In the laboratory, Ce2S3 (approximate value) shows a melting point of 2150 °C.
In the laboratory, HClO4(H2O)2 (solid) shows a melting point of -18 °C.
According to lab measurements, AuSb2 (aurostibite, essentially congruent) has a melting point of 460 °C.
In the laboratory, CdAs2 (tetragonal) shows a melting point of 621 °C.
According to lab measurements, RbCaCl3 has a melting point of 855 °C.
In the laboratory, Mn9Si2 (incongruent) shows a melting point of 1060 °C.
According to lab measurements, InSb (cubic) has a melting point of 524 °C.
According to lab measurements, Rb2Se has a melting point of 733 °C.